When AlAs (F-43m, zincblende, 300 K) is measured, the formation enthalpy is -116.3 kJ/mol.
When Pt0.9Ni0.1 (solid solution, from solid Pt and Ni, 298 K) is measured, the formation enthalpy is -3.2 kJ/mol.
When RbF (Fm-3m, rock-salt, 298 K) is measured, the formation enthalpy is -549.1 kJ/mol.
When InI3 (298 K) is measured, the formation enthalpy is -238 kJ/mol.
Researchers measured KIO3 (monoclinic) and found that its formation enthalpy is -500 kJ/mol.
When GdI3 (298 K) is measured, the formation enthalpy is -594 kJ/mol.
When MgCl2 (298 K) is measured, the formation enthalpy is -641 kJ/mol.
Researchers measured LaNi (Cmcm, CrB type) and found that its formation enthalpy is -49.6 kJ/mol.
Researchers measured Ti2O3 (298 K) and found that its formation enthalpy is -1535.5 kJ/mol.
Researchers measured Al6Si2O13 (298 K) and found that its formation enthalpy is -6831.6 kJ/mol.
Researchers measured Sr(OH)2 (298 K) and found that its formation enthalpy is -959 kJ/mol.
When Cs2PuCl6 (298.15 K) is measured, the formation enthalpy is -1982 kJ/mol.